Cu2.15Zn0.85SnSe4 (calculated from measured lattice parameters) | lab-measured | density 5.66 g/cm³
LuBO3 (Ce-doped) | lab-measured | density 6.8 g/cm³
Ca (initial density of shock samples) | lab-measured | density 1.547 g/cm³
GaF3 (rhombohedral) | lab-measured | density 4.47 g/cm³
Ga (Cmcm, γ, orthorhombic, metastable form, at its melting point, 237.55 K) | lab-measured | density 6.2 g/cm³
Cu3AsS4 (Pmn21, enargite) | lab-measured | density 4.4 g/cm³
BiOF (P4/nmm, E0_1 type) | lab-measured | density 9.1 g/cm³
Li2NbOF5 (P-31m, powder, Li2ZrF6 type) | lab-measured | density 3.8 g/cm³
GaSb4S6Se (orthorhombic) | lab-measured | density 4.6 g/cm³
BeO (fiber) | lab-measured | density 3 g/cm³
PbTe (Fm-3m, rock-salt, theoretical density) | lab-measured | density 8.24 g/cm³
Th6Si11 (β, hexagonal, theoretical (X-ray) density) | lab-measured | density 7.88 g/cm³
MnCO3 (R-3c, rhodochrosite, specific gravity of natural gem) | lab-measured | density 3.7 g/cm³
K2S2O6 | lab-measured | density 2.28 g/cm³
Ni (Fm-3m, fcc, 293 K) | lab-measured | density 8.91 g/cm³
Pd0.503Ag0.497 | lab-measured | density 11.2 g/cm³
CaCrO4(H2O)2 (orthorhombic) | lab-measured | density 2.5 g/cm³
Na2Hg3Si2S8 (tetragonal, calculated from cell) | lab-measured | density 4.67 g/cm³
Pt0.442Rh0.558 (composition converted from weight percent) | lab-measured | density 16.63 g/cm³
Ba (initial density of shock samples) | lab-measured | density 3.705 g/cm³
Ca3Al2Si3O12 (grossularite garnet) | lab-measured | density 3.61 g/cm³
Ag2Sr3Ge2S8 (cubic, calculated from X-ray cell) | lab-measured | density 4.178 g/cm³
Pt0.8308Pd0.1692 | lab-measured | density 19.9 g/cm³
Sr0.998La0.002F2.002 (Fm-3m, fluorite, directly measured, not X-ray density) | lab-measured | density 4.27 g/cm³
Na2SeO4(H2O)10 (P21/c) | lab-measured | density 1.584 g/cm³
Dy (Cmcm, α', orthorhombic, α'Dy type, low-temperature phase, below room temperature) | lab-measured | density 8.551 g/cm³
C (Fd-3m, diamond, specific gravity) | lab-measured | density 3.52 g/cm³
Cr3Si | lab-measured | density 6.46 g/cm³
TlFe(SO4)2(H2O)12 (alum) | lab-measured | density 2.38 g/cm³
Hf (298 K) | lab-measured | density 13.3 g/cm³
CuH (P63mc, wurtzite) | lab-measured | density 6.41 g/cm³
NaCl (750 K) | lab-measured | density 2.026 g/cm³